Values from experiment

| compound | static permittivity, experimental |
|---|---|
| Sr(N3)2 | 8.3 |
| HfO2 (amorphous, film, ALD at 120 C, 27.3 nm, after 300 C anneal) | 11.2 |
| Al2O3 (ceramic, approximate, microwave) | 10 |
| Sc2O3 (50 Hz to 50 kHz, 298 K) | 14 |
| HfO2 (film, ALD at 225 C on Si-H terminated Si, annealed at 350 C in N2/H2; may include interface layer) | 12.3 |
| Ba3.9Nd9.4Ti18O54 (ceramic, microwave frequency, sintered without hot pressing) | 73 |
| KNbO3 (component relevant to r42) | 1000 |
| InAs (300 K) | 15.15 |